Laboratory data

Task: give the experimental result for MoSi2 (tetragonal, approximate).
Answer: melting point 2030 °C

Task: give the experimental result for ScCl3 (CrCl3 type).
Answer: melting point 968 °C

Q: What melting point has been measured for PrCl3(H2O)7?
A: 115 °C.

Q: What melting point has been measured for Au0.622Ag0.378?
A: 1029 °C.

Q: What melting point has been measured for Nb2Al?
A: 1871 °C.

Task: give the experimental result for Na1.67Mn0.61Ti1.37F7 (face-centred cubic, pyrochlore-like, approximate).
Answer: melting point 720 °C

Q: What melting point has been measured for Mo (polycrystal, arc melted)?
A: 2620 °C.

Task: give the experimental result for Na3Bi.
Answer: melting point 840 °C

Q: What melting point has been measured for Ar (solid, triple point)?
A: -189.37 °C.

Q: What melting point has been measured for Pt0.823Ru0.177?
A: 1800 °C.

Task: give the experimental result for Cr23C6 (face-centred cubic).
Answer: melting point 1550 °C

Task: give the experimental result for TeF6 (under pressure).
Answer: melting point -37.7 °C